[lab-measured] LiLa3SnS7 (hexagonal): unit cell = a = 10.31 Å, c = 5.97 Å
[lab-measured] Dy2RuB6 (powder, Y2ReB6 type): unit cell = a = 9.14 Å, b = 11.51 Å, c = 3.65 Å
[lab-measured] CaAl11O16N (hexagonal): unit cell = a = 5.56 Å, c = 21.9 Å
[lab-measured] SrSn0.4Fe0.6O3 (Pm-3m, powder, cubic perovskite, oxygen-deficient): unit cell = a = 3.97 Å
[lab-measured] YbNi6.5B3 (cubic, 298 K): unit cell = a = 7.73 Å
[lab-measured] Sc2Cl2N (P-3m1, Ta2S2C type): unit cell = a = 3.35 Å, c = 8.81 Å
[lab-measured] Fe1.96Ti0.48Zn0.01Mn0.02Al0.04O4 (titanomaghemite, fully oxidized, cation-deficient): unit cell = a = 8.35 Å
[lab-measured] BaFe0.85Y0.15O3 (Pm-3m, powder, cubic perovskite, oxygen-deficient (O3-δ), 298 K): unit cell = a = 4.1 Å
[lab-measured] Nd (hexagonal, 298 K): unit cell = a = 3.66 Å
[lab-measured] La2CuO4 (powder, orthorhombic distorted K2NiF4 type): unit cell = a = 5.37 Å, b = 5.4 Å, c = 13.15 Å
[lab-measured] Si(V0.9Zr0.1)3 (Pm-3n, A15): unit cell = a = 4.72 Å
[lab-measured] Sr4Er6(SiO4)6(OH)2 (P63/m, apatite): unit cell = a = 9.42 Å, c = 6.83 Å
[lab-measured] YCoB4 (298 K): unit cell = a = 5.88 Å, b = 11.48 Å, c = 3.41 Å
[lab-measured] Na3Mn(PO4)(CO3) (sidorenkite, natural sample, about 0.89 Mn per formula): unit cell = a = 8.98 Å, b = 6.73 Å
[lab-measured] TlAlF4 (P4/mmm, TlAlF4 type): unit cell = a = 3.62 Å, c = 6.37 Å
[lab-measured] Ca1.14Fe0.86SiO4 (olivine): unit cell = a = 4.89 Å, b = 11.18 Å, c = 6.47 Å
[lab-measured] GeSe (rhombic): unit cell = a = 4.38 Å, b = 3.83 Å, c = 10.82 Å
[lab-measured] Er2Ni10B5 (298 K): unit cell = a = 17.55 Å, b = 8.98 Å, c = 9.44 Å
[lab-measured] Nd0.09Tm0.91NiO3 (powder, monoclinic perovskite, 295 K): unit cell = a = 5.16 Å, b = 5.5 Å, c = 7.39 Å
[lab-measured] Cr2Si2Te6 (hexagonal): unit cell = a = 6.75 Å
[lab-measured] Fe2SiO4 (fayalite): unit cell = b = 4.81 Å
[lab-measured] Ir3Si2 (hexagonal): unit cell = a = 3.96 Å, c = 5.12 Å
[lab-measured] Co (Im-3m, bcc): unit cell = a = 2.82 Å
[lab-measured] LaCl3 (P63/m, Y(OH)3 type): unit cell = a = 7.48 Å, c = 4.38 Å
[lab-measured] CsCaF3 (Pm-3m, perovskite): unit cell = a = 4.55 Å
[lab-measured] Pb2Bi4Ti5O18: unit cell = a = 5.46 Å, b = 5.46 Å, c = 49.7 Å
[lab-measured] Cl2 (orthorhombic): unit cell = a = 6.24 Å, b = 4.48 Å, c = 8.26 Å
[lab-measured] Am (Fm-3m, α, fcc, high-temperature phase, above 769 C): unit cell = a = 4.89 Å
[lab-measured] Cd2TiWO7 (Fd-3m): unit cell = a = 10.19 Å
[lab-measured] YBa2Cu2.9Ni0.1O6.92 (ceramic, as-synthesized, slow cooled in O2): unit cell = a = 3.82 Å, b = 3.88 Å, c = 11.68 Å
[lab-measured] Hg0.8Pb0.2Ba2Ca2Cu3O8 (tetragonal): unit cell = a = 3.85 Å, c = 15.83 Å
[lab-measured] Pr3Ni6Ga2 (Ce3Ni6Si2 type): unit cell = a = 9.05 Å